Laboratory data

By experiment, one obtains for Si (donor, +/0, interstitial Fe with substitutional B, for Fe-B pair) a defect level above the valence band of 0.1 eV.
By experiment, one obtains for InSb (acceptor, for Fe) a defect level above the valence band of 0.013 eV.
By experiment, one obtains for C (diamond, acceptor, approximate, low boron concentration about 1e17 cm-3, for B) a defect level above the valence band of 0.35 eV.
Measurements on Si (metastable defect, for interstitial Fe-substitutional In pair) yield a defect level above the valence band of 0.27 eV.
Measurements on Si (acceptor, for Cu) yield a defect level above the valence band of 0.2 eV.
Measurements on GaN (acceptor, -/0, Ga site, for Zn) yield a defect level above the valence band of 0.4 eV.
By experiment, one obtains for Si (acceptor, defect configuration uncertain, for Cu) a defect level above the valence band of 0.35 eV.
By experiment, one obtains for C (Fd-3m, diamond, acceptor, for B) a defect level above the valence band of 0.36 eV.
Measurements on Ge (first of two acceptor levels, for vacancy-oxygen pair) yield a defect level above the valence band of 0.27 eV.
By experiment, one obtains for Si (substitutional, for Zn) a defect level above the valence band of 0.33 eV.
Measurements on C (Fd-3m, diamond, acceptor, substitutional, approximate value, for B) yield a defect level above the valence band of 0.35 eV.
By experiment, one obtains for GaAs (acceptor, neutral to singly ionized, substitutional metal site, for Co) a defect level above the valence band of 0.16 eV.
By experiment, one obtains for GaAs (acceptor, second shallower Fe-related level, for Fe) a defect level above the valence band of 0.37 eV.
By experiment, one obtains for Si (polycrystal, p-type, for Ti) a defect level above the valence band of 0.28 eV.
By experiment, one obtains for Si (donor, hole trap, for divacancy) a defect level above the valence band of 0.21 eV.
By experiment, one obtains for Ge (acceptor, upper level of double acceptor, quenched-in, Sb-doped sample converted to p-type, for vacancy) a defect level above the valence band of 0.19 eV.